Measured properties

Task: give the experimental result for HgI2.
Answer: melting point 259 °C

Q: What melting point has been measured for TiC (cubic)?
A: 3150 °C.

Task: give the experimental result for CeBr3.
Answer: melting point 730 °C

Task: give the experimental result for ThO2 (fluorite).
Answer: melting point 3300 °C

Q: What melting point has been measured for FeI2 (P-3m1)?
A: 582 °C.

Q: What melting point has been measured for YbF3?
A: 1157 °C.

Q: What melting point has been measured for PbS (galena, congruent)?
A: 1127 °C.

Task: give the experimental result for Al2O3 (sapphire, whisker).
Answer: melting point 2040 °C

Task: give the experimental result for ZnO (P63mc, wurtzite).
Answer: melting point 2000 °C

Q: What melting point has been measured for Ga2O3?
A: 1800 °C.